{"formula": "FeS", "source": "lab-measured", "heat of fusion [kJ/mol]": 32.3}
{"formula": "S (β)", "source": "lab-measured", "heat of fusion [kJ/mol]": 1.718}
{"formula": "GaI3 (Cmcm)", "source": "lab-measured", "heat of fusion [kJ/mol]": 22.18}
{"formula": "Zn", "source": "lab-measured", "heat of fusion [kJ/mol]": 7.699}
{"formula": "K (cubic)", "source": "lab-measured", "heat of fusion [kJ/mol]": 2.33}
{"formula": "Tl2CO3", "source": "lab-measured", "heat of fusion [kJ/mol]": 18.4}
{"formula": "B10H14", "source": "lab-measured", "heat of fusion [kJ/mol]": 21.966}
{"formula": "CdS", "source": "lab-measured", "heat of fusion [kJ/mol]": 43}
{"formula": "AgI", "source": "lab-measured", "heat of fusion [kJ/mol]": 9.41}
{"formula": "LiNO3(H2O)3", "source": "lab-measured", "heat of fusion [kJ/mol]": 36.4}
{"formula": "CdSe", "source": "lab-measured", "heat of fusion [kJ/mol]": 44.8}
{"formula": "PbO (yellow)", "source": "lab-measured", "heat of fusion [kJ/mol]": 29.3}
{"formula": "Zn", "source": "lab-measured", "heat of fusion [kJ/mol]": 7.123}
{"formula": "Si (enthalpy term of linear free energy of melting)", "source": "lab-measured", "heat of fusion [kJ/mol]": 50.54}
{"formula": "KCl", "source": "lab-measured", "heat of fusion [kJ/mol]": 26.3}
{"formula": "ZnTe", "source": "lab-measured", "heat of fusion [kJ/mol]": 65}